compound, source, unit cell
K2CaNi(NO2)6 (J2_1 or related cubic structure), experimental, a = 10.34 Å
"B6As (R-3m, hexagonal)", experimental, "a = 6.14 Å, c = 11.89 Å"
"CsHgCl3 (perovskite, cubic perovskite cell)", experimental, a = 5.45 Å
Mn4Mg(AsO4)2(OH)4(H2O)4 (akrochordite), experimental, "a = 5.7 Å, b = 17.6 Å, c = 6.75 Å"
"LaRu2 (tetragonal, low-temperature distorted phase, below about 30 K)", experimental, c = 7.77 Å
K0.5MnO2, experimental, "a = 2.88 Å, c = 19.07 Å"
"BaZrO3 (Pm-3m, powder, cubic perovskite, doped with 2% Eu)", experimental, a = 4.2 Å
"Mg0.17UO2.95 (powder, hexagonal)", experimental, "a = 3.96 Å, c = 4.17 Å"
Al2U (cF24), experimental, a = 7.82 Å
"LaP (Fm-3m, rock-salt)", experimental, a = 6.01 Å
"K2ReBr6 (Fm-3m, K2PtCl6 type)", experimental, a = 10.44 Å
Cr1.76Fe0.24Al (298 K), experimental, "a = 2.98 Å, c = 8.68 Å"